Another example is Cs2Sn2S6, with a band gap of 2.44 eV. The accepted value for the band gap of tritin tetroxide (Sn3O4) is about 2.9 eV.